Laboratory data

By experiment, one obtains for CaPd(CN)4(H2O)5 (at 591 nm, orthorhombic, greatest principal value) a refractive index of 1.6.
Measurements on As2S3 (amorphous, film, at 1240 nm, as evaporated, 2.33 um film) yield a refractive index of 2.4.
By experiment, one obtains for NaCl (Fm-3m, at 587.5 nm, rocksalt, natural crystal) a refractive index of 1.5.
Measurements on Na5KCl6 (at 589 nm) yield a refractive index of 1.5.